Values from experiment

Task: give the experimental result for Sm (bulk, complex antiferromagnetic structure).
Answer: magnetic order antiferromagnetic